Measured properties

As measured, AlN (P63mc, ceramic, wurtzite, spark plasma sintered with Y2O3-CaO-B additive, 1650 C) is found to have a thermal conductivity of 90 W/(m K). As measured, Al (273 to 373 K) is found to have a thermal conductivity of 218 W/(m K). Ag was studied experimentally, and its thermal conductivity equals 419 W/(m K). As measured, Pt0.899Ir0.101 (composition converted from wt%, 373 K) is found to have a thermal conductivity of 31 W/(m K). As measured, Pt (298 K) is found to have a thermal conductivity of 69 W/(m K). TiC (engineering material, density 4.5 g/cm3) was studied experimentally, and its thermal conductivity equals 29 W/(m K). BeO (ceramic, sintered, specific gravity 2.90, 373 K) was studied experimentally, and its thermal conductivity equals 201 W/(m K). Fe (bcc) was studied experimentally, and its thermal conductivity equals 75 W/(m K).